{"formula": "Au (polycrystal, wrought, annealed, 99.99% pure)", "source": "measured", "Young's modulus [GPa]": 80}
{"formula": "Al2O3 (sapphire, whisker, near structural perfection, along c, 298 K)", "source": "measured", "Young's modulus [GPa]": 462}
{"formula": "GaP (298 K)", "source": "measured", "Young's modulus [GPa]": 102.6}
{"formula": "Si3N4 (ceramic, bearing-grade ceramic)", "source": "measured", "Young's modulus [GPa]": 305}
{"formula": "Ti (polycrystal, annealed)", "source": "measured", "Young's modulus [GPa]": 114}
{"formula": "NaAlSi3O8 (albite)", "source": "measured", "Young's modulus [GPa]": 74.9}
{"formula": "HfB2 (ceramic, fully dense single-phase, approximate)", "source": "measured", "Young's modulus [GPa]": 500}
{"formula": "Fe (along [100])", "source": "measured", "Young's modulus [GPa]": 132.3}
{"formula": "Cu (commercial phosphorus-deoxidised copper)", "source": "measured", "Young's modulus [GPa]": 128}
{"formula": "Y3Fe5O12 (garnet)", "source": "measured", "Young's modulus [GPa]": 200}
{"formula": "TiC (cubic)", "source": "measured", "Young's modulus [GPa]": 450}
{"formula": "Al2O3 (sapphire)", "source": "measured", "Young's modulus [GPa]": 435}
{"formula": "MgO (ceramic, 293 K)", "source": "measured", "Young's modulus [GPa]": 315}
{"formula": "Mo (293 K)", "source": "measured", "Young's modulus [GPa]": 317}
{"formula": "Cu (polycrystal, electroplated, 311 K)", "source": "measured", "Young's modulus [GPa]": 120.5}
{"formula": "Al2O3 (film, ion beam sputtered, 400 nm thick)", "source": "measured", "Young's modulus [GPa]": 140}
{"formula": "AuSn2 (Pbca, interfacial layer)", "source": "measured", "Young's modulus [GPa]": 103}
{"formula": "Ta (433.8 K)", "source": "measured", "Young's modulus [GPa]": 173.99}
{"formula": "Fe (minimum over crystal directions)", "source": "measured", "Young's modulus [GPa]": 132}
{"formula": "C (polycrystal, graphite, pyrolytic graphite, along c, 298 K)", "source": "measured", "Young's modulus [GPa]": 10.3}
{"formula": "ZrO2", "source": "measured", "Young's modulus [GPa]": 230}
{"formula": "ZnSe (CVD material)", "source": "measured", "Young's modulus [GPa]": 68.9}
{"formula": "GaAs (along [111], 298 K)", "source": "measured", "Young's modulus [GPa]": 142}
{"formula": "Si (film, polysilicon, phosphorus-doped, deposited at 560 °C, annealed at 1040 °C)", "source": "measured", "Young's modulus [GPa]": 147}
{"formula": "Y", "source": "measured", "Young's modulus [GPa]": 63.74}
{"formula": "Cu (99.9% purity, 293 K)", "source": "measured", "Young's modulus [GPa]": 125}
{"formula": "HfC0.967 (polycrystal, hot-pressed, adjusted to zero porosity, 298 K)", "source": "measured", "Young's modulus [GPa]": 462}
{"formula": "Al2O3 (R-3c, corundum, 300 K)", "source": "measured", "Young's modulus [GPa]": 440}
{"formula": "PbSe", "source": "measured", "Young's modulus [GPa]": 64.8}
{"formula": "Fe72.5Ga27.5 (Fm-3m, DO3, along [110])", "source": "measured", "Young's modulus [GPa]": 64.65}
{"formula": "BiCuSeO (P4/nmm, 298 K)", "source": "measured", "Young's modulus [GPa]": 76.5}
{"formula": "Sr", "source": "measured", "Young's modulus [GPa]": 17.2}